Laboratory data

composition	refractive index (experimental)
KH2PO4 (at 347 nm, in the basal plane, 293 K)	1.54
Zn2Fe3(AsO4)3(OH)4(H2O)10 (Cm, at 589 nm, mapimite, least principal value)	1.672
Na4MgV10O28(H2O)24 (P-1, at 589 nm, huemulite, middle principal value)	1.734
AlOOH (at 589 nm, diaspore (α), middle principal value)	1.722
Gd2O3 (film, at 550 nm)	1.8
KH2PO4 (at 656 nm, along c)	1.4664
PbMoO4 (I41/a, scheelite, 298 K)	2.26
LiAlFPO4 (at 589 nm, amblygonite, single listed index)	1.6
Pd (film, at 435.8 nm, evaporated)	1.8
SrS2O6(H2O)4 (at 579 nm, rhombohedral, in the basal plane)	1.5297
ZrO2 (film, at 550 nm, substrate at 30 C, porous film)	1.97
NaK3FeCl6 (at 535 nm, rinneite, along c)	1.5939
ZnSe (n_infinity, electronic long-wavelength limit)	2.435
CaTiO3 (average index)	2.35
TiO2 (at 630 nm, tetragonal)	2.58
Y2O3 (at 589 nm)	1.91
RbAl(SO4)2(H2O)12 (at 718 nm, alum, relative to air, 280 to 294 K)	1.4523
GaAs (infrared)	3.43
Al6Si2O13 (at 589 nm, mullite, single value)	1.65
ZrO2 (film, at 250 nm, deposited film, not fully dense)	2.307
RbH2PO4 (at 347 nm, along c, 293 K)	1.5
Cr2O3 (R-3c, at 589 nm, corundum, in the basal plane)	2.5
Ba0.25Sr0.75Nb2O6	2.3
Ag3SbS3 (pyrargyrite, red light, in the basal plane)	3.084
ZnCO3 (R-3c, at 589 nm, smithsonite, along c)	1.623
W (at 10000 nm, 300 K)	11.6
NH4Cl (at 589.3 nm, cubic, 298 K)	1.6426
CsI (at 2000 nm, 300 K)	1.7458
Ca3Fe2Si3O12 (Ia-3d, at 589 nm, andradite (garnet))	1.87
NaAl4Fe7(PO4)5(PMo12O40)(OH)16(H2O)56 (at 589 nm, paramendozavilite, middle principal value)	1.71
Ge (at 1550 nm)	4.275
(NH4)2FeCl5(H2O) (at 589 nm, greatest principal value)	1.814